Measured properties

- Mo (Im-3m, bcc, for N): activation energy of diffusion (experimental) 138.1 kJ/mol
- Ni0.515Co0.485 (for Co, 1172 to 1465 K): activation energy of diffusion (experimental) 252 kJ/mol